Experimental results

- Al2O3 (ceramic, typical engineering ceramic): thermal conductivity (lab-measured) 25.6 W/(m K)
- NbN0.75 (293 K): thermal conductivity (lab-measured) 8 W/(m K)
- TiC0.76 (approximate value, 293 K): thermal conductivity (lab-measured) 6.99 W/(m K)
- Al (373 K): thermal conductivity (lab-measured) 230 W/(m K)
- Bi (room temperature or 0-100 C mean): thermal conductivity (lab-measured) 8.12 W/(m K)
- Nb (bcc, 298 K): thermal conductivity (lab-measured) 50.2 W/(m K)
- AgBiS2 (lattice part, n-type, 298 K): thermal conductivity (lab-measured) 0.68 W/(m K)
- Ag (99.99+% pure, 293 K): thermal conductivity (lab-measured) 427 W/(m K)
- AgCl (fcc, 291 K): thermal conductivity (lab-measured) 1.0305 W/(m K)
- LiTaO3 (trigonal): thermal conductivity (lab-measured) 4.4 W/(m K)
- Si3N4 (ceramic, bearing-ball grade): thermal conductivity (lab-measured) 35 W/(m K)
- MgAl2O4 (Fd-3m, spinel, artificial crystal, 308 K): thermal conductivity (lab-measured) 13.8 W/(m K)
- Si (polycrystal, dense, fine-grained, typical value, 298 K): thermal conductivity (lab-measured) 150 W/(m K)
- H2O (ice, 243 K): thermal conductivity (lab-measured) 2.68 W/(m K)
- Si0.95Ge0.05 (B-doped, p-type, 1080 K): thermal conductivity (lab-measured) 7.4 W/(m K)
- Zr0.5Hf0.5CoSb0.8Sn0.2 (F-43m, half-Heusler, total, p-type, arc-melted alloy, 1000 K): thermal conductivity (lab-measured) 3.6 W/(m K)
- Ba8Ga14Si31 (2.3e+21 carriers per cm³, lattice part, 298 K): thermal conductivity (lab-measured) 1.1 W/(m K)
- Se (amorphous): thermal conductivity (lab-measured) 0.14 W/(m K)
- BeO (ceramic, commercial sintered ceramic): thermal conductivity (lab-measured) 240 W/(m K)
- Sm2(Zr0.7Ce0.3)2O7 (ceramic, defect fluorite, average over temperature): thermal conductivity (lab-measured) 1.53 W/(m K)
- C (graphite, pyrolytic graphite, along c, 1300 K): thermal conductivity (lab-measured) 1.9 W/(m K)
- H2 (solid, normal hydrogen, 5 K): thermal conductivity (lab-measured) 0.4 W/(m K)
- Cd (293 K): thermal conductivity (lab-measured) 91 W/(m K)
- Cu (98.35 K): thermal conductivity (lab-measured) 473.2 W/(m K)